Measured properties

MgO by measurement -> melting point 3053 K
ZnAs2 (P21/c, monoclinic) by measurement -> melting point 1041 K